By experiment, one obtains for Fe (Im-3m, alpha, chemical diffusion, 4.5-7.1 at% Si, for Si, 1368 to 1623 K) an activation energy of diffusion of 48 kcal/mol.
By experiment, one obtains for Li (polycrystal, Li-6 tracer, for Li, 308 to 451 K) an activation energy of diffusion of 12.6 kcal/mol.
By experiment, one obtains for BiSe (Fm-3m, rock-salt, for Se, 373 to 473 K) an activation energy of diffusion of 15.5 kcal/mol.
Measurements on Zr0.84Ca0.16O1.84 (polycrystal, for Ca) yield an activation energy of diffusion of 100.2 kcal/mol.